Values from experiment

| formula | unit cell, experimental |
|---|---|
| CdHg(SCN)4 (I-4) | a = 11.49 Å, c = 4.25 Å |